Experimental results

Task: give the experimental result for Rh12As7.
Answer: superconducting temperature 0.6 K